Task: give the experimental result for Fe (Im-3m, bcc).
Answer: bulk modulus 163 GPa

Q: What bulk modulus has been measured for Nb (low-temperature limit)?
A: 173.03 GPa.

Task: give the experimental result for CoO (cubic, adiabatic, 298 K).
Answer: bulk modulus 183.3 GPa

Task: give the experimental result for NaI (Fm-3m, rock salt, adiabatic, 298 K).
Answer: bulk modulus 16.22 GPa

Q: What bulk modulus has been measured for KAlSi3O8 (hollandite-I (liebermannite), K' = 4, 298 K)?
A: 180 GPa.

Task: give the experimental result for Mg1.8Fe0.2SiO4 (olivine, isothermal, isotropic average, 1500 K).
Answer: bulk modulus 101.3 GPa

Task: give the experimental result for Pb (isothermal, 298 K).
Answer: bulk modulus 42.353 GPa

Q: What bulk modulus has been measured for Sn?
A: 50.2 GPa.

Q: What bulk modulus has been measured for RbBr (from single-crystal elastic constants, 220 K)?
A: 14.4 GPa.

Q: What bulk modulus has been measured for Cs?
A: 1.8 GPa.

Task: give the experimental result for SiC (β).
Answer: bulk modulus 224 GPa

Q: What bulk modulus has been measured for AgCl0.787Br0.213 (Fm-3m, rock salt, adiabatic, 298 K)?
A: 41.9 GPa.

Q: What bulk modulus has been measured for KZnF3 (Pm-3m, perovskite, adiabatic, 295 K)?
A: 79.97 GPa.

Q: What bulk modulus has been measured for ZnO (adiabatic)?
A: 139.4 GPa.

Task: give the experimental result for PrO2 (Fm-3m, fluorite).
Answer: bulk modulus 187.8 GPa

Q: What bulk modulus has been measured for Ca3Al2Si3O12 (grossular)?
A: 169.1 GPa.